Laboratory data

## Bi2Sr2CaCu2O8 (film, Bi2212, highest value measured on films)
Lab-measured results
superconducting temperature: 91 K

## Sn (film, oxygen-doped during evaporation, 300 A thick, on sapphire, sample Sn2)
Lab-measured results
superconducting temperature: 3.97 K

## Ti50Hf25Nb25 (polycrystal, annealed 1100 C, quenched, 99.9% cold deformed)
Lab-measured results
superconducting temperature: 6.9 K

## Tl2Ca2Ba2Cu3O10 (nominal composition)
Lab-measured results
superconducting temperature: 119 K